[experimental] C (amorphous, film): optical gap = 0.5 eV
[experimental] ZnO (crystalline phase): optical gap = 3.3 eV
[experimental] NiO (film, 4 nm thick, DC sputtered at 16.67% O2, unannealed, UV-Vis-NIR spectrophotometry, 298 K): optical gap = 4.2 eV
[experimental] ZnO (film, direct, n-type, Al-doped (1.62% Al in starting solution), optical transmission): optical gap = 3.3 eV
[experimental] RuS2 (direct, 300 K): optical gap = 1.8 eV
[experimental] TiO2 (I41/amd, film, anatase, direct Tauc plot, as-deposited at 500 °C on glass, Tauc plot): optical gap = 3.2 eV
[experimental] Si (amorphous, film, hydrogenated a-Si:H, layers 50-200 A thick in superlattice): optical gap = 1.7 eV
[experimental] Zn0.97Co0.03O (film, wurtzite, direct, film on glass deposited at 450 °C, optical transmittance fit): optical gap = 3.1 eV
[experimental] Zn0.98V0.02O (direct gap, UV-vis Tauc plot): optical gap = 3.1 eV
[experimental] LiNbO3 (congruent composition, absorption edge at 322 nm): optical gap = 3.9 eV
[experimental] Mg0.38Zn0.62O (P63mc, film, wurtzite, direct, on quartz substrate, transmission, 298 K): optical gap = 4.1 eV
[experimental] K4Na5Al3B21O47H13 (P21/c, UV-Vis diffuse reflectance, 298 K): optical gap = 5.3 eV
[experimental] TiO2 (tetragonal, in the basal plane, 0 K): optical gap = 3.0 eV
[experimental] Sr2IrO4 (approximate value, optical conductivity, 298 K): optical gap = 0.3 eV
[experimental] Al2O3 (sapphire, UV transmission spectrum): optical gap = 9.1 eV
[experimental] In2Se3 (α, 300 K): optical gap = 1.2 eV
[experimental] As2S3 (amorphous, film, spin-coated, UV photo-annealed 2 h, Tauc plot): optical gap = 2.3 eV
[experimental] Zn0.92Ni0.08O (film, nominal 8% Ni doping, Tauc plot): optical gap = 3.2 eV
[experimental] Ag3SbS3 (R3c, pyrargyrite, synthetic crystal, absorption edge, 300 K): optical gap = 1.9 eV
[experimental] Si: optical gap = 1.2 eV
[experimental] Cu3AsS4 (orthorhombic, optical, 300 K): optical gap = 1.2 eV
[experimental] B (amorphous, film, approximate onset of absorption, 0.37 um film on fused silica, optical absorption): optical gap = 1.3 eV
[experimental] Ga2O3 (Czochralski): optical gap = 4.6 eV
[experimental] OsAsS (approximate, diffuse reflectance, 298 K): optical gap = 1.3 eV